| formula | diffusion prefactor D0 [cm²/s], experimental |
|---|---|
| InAs (for Sn) | 1.49e-06 |
| NaCl (vacancy pair contribution only, for Na) | 1130 |
| Ti (polycrystal, β, second (low-Q) term of two-exponential fit, for V, 1173 to 1813 K) | 0.001 |
| Ag (polycrystal, for Ga, 873 to 1213 K) | 0.42 |
| Si (for Yb, 1220 to 1370 K) | 2.8e-05 |
| AgMg (β, for Ag) | 0.17 |
| Ag0.75Au0.25 (for Au, 929 to 1183 K) | 0.064 |
| Mg1.86Fe0.14SiO4 (olivine, Fe-Mg interdiffusion, for Fe, along b, 1473 to 1673 K) | 0.44 |